By experiment, one obtains for EuSiO3 (at 589 nm, along c) a refractive index of 1.775.

By experiment, one obtains for GdBO3 (at 589 nm, middle principal value) a refractive index of 1.822.

By experiment, one obtains for GaP a refractive index of 3.36.

By experiment, one obtains for (NH4)2Th(SO4)3(H2O)5 (middle principal value) a refractive index of 1.557.

By experiment, one obtains for Al7O3(BO3)(SiO4)3 (Pnma, at 589 nm, dumortierite, greatest principal value) a refractive index of 1.7229.

By experiment, one obtains for CsLu(SO4)2(H2O)4 (P21/c, at 665 nm, greatest principal value) a refractive index of 1.556.

Measurements on BaTiO3 yield a refractive index of 2.4.

Measurements on NaBeCaSi2O6F (at 589 nm, leucophane, synthetic crystals, greatest principal value) yield a refractive index of 1.5932.

Measurements on NaAlSi3O8 (at 589 nm, albite, low-temperature modification, greatest principal value) yield a refractive index of 1.5388.

By experiment, one obtains for FeSO4(H2O)5 (at 589 nm, least principal value) a refractive index of 1.526.

Measurements on (NH4)2MgH2(PO4)2(H2O)4 (Pbca, at 589 nm, schertelite, middle principal value) yield a refractive index of 1.515.

Measurements on Ba2NaNb5O15 (greatest principal value) yield a refractive index of 2.2573.